(NH4)2BeF4 (260 K) was studied experimentally, and its elastic constant C23 equals 12 GPa.